Measured properties

As measured, CrSb2 (Pnnm, marcasite/loellingite type) is found to have a Néel temperature of 273 K. EuFe2As2 (ordering of Fe sublattice) was studied experimentally, and its Néel temperature equals 190 K. RbFe(MoO4)2 (P-3) was studied experimentally, and its Néel temperature equals 3.7 K. MnCl2(H2O)4 was studied experimentally, and its Néel temperature equals 1.6 K. TmVO3 (distorted perovskite, V sublattice) was studied experimentally, and its Néel temperature equals 106 K. As measured, UPt3 (approximate, weak-moment antiferromagnetism) is found to have a Néel temperature of 5 K. As measured, CuBr2(H2O)2 is found to have a Néel temperature of 6 K. As measured, Ce0.88Th0.12Cu2.2Si2 is found to have a Néel temperature of 4.5 K. UPt3 (preliminary, small-moment order) was studied experimentally, and its Néel temperature equals 5 K. (La0.5Nd0.5)0.667Ca0.333MnO3 (approximate, charge-ordered regions coexisting with ferromagnetic phase) was studied experimentally, and its Néel temperature equals 170 K. DyAsO4 (zircon type) was studied experimentally, and its Néel temperature equals 2.4 K. La2CuO4 (Cmce, orthorhombic Bmab, approximate) was studied experimentally, and its Néel temperature equals 310 K. TbMnO3 (onset of sinusoidal antiferromagnetic order) was studied experimentally, and its Néel temperature equals 41 K. FeO (Fe-deficient) was studied experimentally, and its Néel temperature equals 200 K. NpIr2 was studied experimentally, and its Néel temperature equals 7 K. Fe0.92O was studied experimentally, and its Néel temperature equals 198 K. Cu0.3Ni0.7O (approximate) was studied experimentally, and its Néel temperature equals 523 K. NpC was studied experimentally, and its Néel temperature equals 310 K. SmFeAsO (rare-earth sublattice ordering) was studied experimentally, and its Néel temperature equals 5.4 K. As measured, FeO (nearly stoichiometric, Fe0.99-1.00O) is found to have a Néel temperature of 190 K. PbCo0.5W0.5O3 was studied experimentally, and its Néel temperature equals 9 K. As measured, FeCl2(H2O)4 is found to have a Néel temperature of 1 K. As measured, HoRh (Pm-3m) is found to have a Néel temperature of 3.2 K. Ba3NbFe3Si2O14 (P321, langasite, approximate) was studied experimentally, and its Néel temperature equals 27 K. Ce5Si3 (I4/mcm, Cr5B3 type) was studied experimentally, and its Néel temperature equals 10 K. YBa2Cu3O6.0 (plane Cu2 ordering, crystal and powder) was studied experimentally, and its Néel temperature equals 420 K. As measured, CoCO3 is found to have a Néel temperature of 18 K. As measured, Na3Co2SbO6 (zero field) is found to have a Néel temperature of 6.7 K. As measured, Y2BaCuO5 (powder, approximate) is found to have a Néel temperature of 15 K. Mn2VO(PO4)2(H2O) was studied experimentally, and its Néel temperature equals 20 K. FeCl2(H2O)2 (monoclinic) was studied experimentally, and its Néel temperature equals 23 K. UPd2Si2 (I4/mmm, ThCr2Si2 type) was studied experimentally, and its Néel temperature equals 135 K.